Measured properties

Q: What core-level binding energy has been measured for Al2O3 (R-3c, sapphire, 2p3/2, for Al)?
A: 74.7 eV.

Q: What core-level binding energy has been measured for Cu1.75S (film, orthorhombic anilite, 2p3/2, for Cu)?
A: 932.4 eV.

Task: give the experimental result for Ga2O3 (O 1s, charge referenced to adventitious C 1s at 284.6 eV, for O).
Answer: core-level binding energy 530.6 eV

Task: give the experimental result for U (5p3/2, for U).
Answer: core-level binding energy 194.8 eV